Reported measurements

composition & method & longitudinal speed of sound [m/s] \\
\hline
Fe0.95O (wüstite, isotropic aggregate average from single-crystal constants) & experiment & 6140 \\
Cs (bcc, 298 K) & experiment & 1080 \\
Al (polycrystal) & experiment & 6380 \\
Fe (polycrystal, soft iron) & experiment & 5960 \\
Ta2AlC (211 MAX phase) & experiment & 5350 \\
Al (isotropic, derived from tabulated elastic moduli) & experiment & 6370 \\
H2O (ice, approximate value, 253 K) & experiment & 3840 \\
Al2O3 (ceramic, sintered) & experiment & 10600 \\